Measurements on MgO (Fm-3m, NaCl type, 298 K) yield an elastic constant C44 of 156 GPa.